Values from experiment

SrCl2 (Fm-3m, CaF2 type, 298 K) by measurement -> standard entropy 27 cal/(mol K)
Cs2SO4 (β, 298 K) by measurement -> standard entropy 51 cal/(mol K)
In (298 K) by measurement -> standard entropy 14 cal/(mol K)
NiSe2 (298 K) by measurement -> standard entropy 25 cal/(mol K)
Eu (300 K) by measurement -> standard entropy 19 cal/(mol K)
Fe0.95O (wüstite, 298 K) by measurement -> standard entropy 13 cal/(mol K)
Sc (α, 298 K) by measurement -> standard entropy 8.3 cal/(mol K)
BeAl2O4 (298 K) by measurement -> standard entropy 16 cal/(mol K)